ZnHg3S2Cl4
Band gap: 2.65 eV

KHg2
Band gap: 0 eV

Hg4Na
Band gap: 0 eV

HgIn2Te4
Band gap: 0.86 eV